Laboratory data

Experiment gives Ru (298 K) a heat capacity of 5.7 cal/(mol K).
Experiments find that NaCl (average over 200-400 K, 200 to 400 K) has a heat capacity of 12 cal/(mol K).
Experiments find that WO3 (297 K) has a heat capacity of 18 cal/(mol K).
Experiment gives Pd4Se (P-421c, 298.15 K) a heat capacity of 33 cal/(mol K).
Experiments find that Ag2S (rhombic α, 298 K) has a heat capacity of 18 cal/(mol K).
Experiment gives Ca (298 K) a heat capacity of 6.3 cal/(mol K).
Experiments find that MgSiO3 (298.15 K) has a heat capacity of 19 cal/(mol K).
Experiment gives Pt (average over range, 273 to 303 K) a heat capacity of 6.3 cal/(mol K).